- Tl0.5Pb0.5Sr2CuO5 (P4/mmm, maximum value): superconducting temperature (experimental) 40 K
- Hg3Zr: superconducting temperature (experimental) 3.28 K
- NbSe2 (2H, bulk): superconducting temperature (experimental) 7 K
- TlSr2Y0.8Ca0.2Cu2O7 (polycrystal, Tl1212, tetragonal, as-sintered, underdoped, nominal oxygen content): superconducting temperature (experimental) 34 K
- Tl2Ba2Ca2Cu3O10: superconducting temperature (experimental) 125 K
- Mo6PrSe8: superconducting temperature (experimental) 9.2 K
- HgBa2Ca2Cu3O8: superconducting temperature (experimental) 131 K
- GdMo6S8 (ceramic, Chevrel, zero-resistance temperature, zero field): superconducting temperature (experimental) 1.3 K